## LiSm9(SiO4)6O2 (P63/m, powder, apatite)
Measured results
unit cell: a = 9.46 Å, c = 6.92 Å

## KAlSiO4 (P63, kalsilite)
Measured results
unit cell: a = 5.16 Å, c = 8.69 Å

## Au0.379Ag0.230Cu0.391 (Fm-3m, fcc, nominal composition, quenched from 600 C)
Measured results
unit cell: a = 3.92 Å

## Zr2TlN (P63/mmc, Cr2AlC type)
Measured results
unit cell: c = 14.71 Å

## Fe2C (hexagonal)
Measured results
unit cell: a = 2.76 Å, c = 4.35 Å

## CrIn18S28 (spinel, CrS-In2S3 solid solution)
Measured results
unit cell: a = 10.74 Å

## Ni12P5 (I4/m, LT, Ni12P5 type, annealed at 700 C, with Ni2P)
Measured results
unit cell: a = 8.65 Å, c = 5.07 Å

## ReO2 (powder, alpha-PbO2 type, orthorhombic)
Measured results
unit cell: a = 4.81 Å, b = 5.64 Å, c = 4.6 Å

## LaFeO3 (powder, orthorhombic perovskite)
Measured results
unit cell: c = 5.55 Å

## Rb2O (Fm-3m, fluorite or antifluorite type)
Measured results
unit cell: a = 6.75 Å

## Fe2SiO4 (Fd-3m, ringwoodite (spinel), synthetic)
Measured results
unit cell: a = 8.23 Å

## NiTe2 (P-3m1, powder, CdI2 type)
Measured results
unit cell: a = 3.84 Å

## AuSb2 (cP12)
Measured results
unit cell: a = 6.66 Å

## PbS (Fm-3m, galena)
Measured results
unit cell: a = 5.91 Å

## Na4SiO4 (K4SnO4 type)
Measured results
unit cell: a = 5.58 Å, b = 6.19 Å, c = 8.51 Å

## KAlSi2O6 (high-temperature leucite, a and c equal at this temperature, 1023 K)
Measured results
unit cell: a = 13.45 Å